Reported measurements

Experiment gives CdF2 (Fm-3m, C1 (fluorite)) a heat of fusion of 23 kJ/mol.
Experiment gives K2B4O7 a heat of fusion of 104 kJ/mol.
Experiment gives LiH (average value from cryoscopic systems) a heat of fusion of 21 kJ/mol.
Experiments find that PbSeO3 has a heat of fusion of 36 kJ/mol.
Experiments find that Re2O7 has a heat of fusion of 66 kJ/mol.
Experiment gives CaCl2 a heat of fusion of 28 kJ/mol.
Experiments find that Kr (solid) has a heat of fusion of 1.5 kJ/mol.
Experiment gives H2O (ice) a heat of fusion of 6 kJ/mol.
Experiments find that N2 (solid) has a heat of fusion of 0.72 kJ/mol.
Experiments find that CsF has a heat of fusion of 23 kJ/mol.
Experiment gives Cu a heat of fusion of 13 kJ/mol.
Experiment gives Xe (solid, at triple point) a heat of fusion of 2.3 kJ/mol.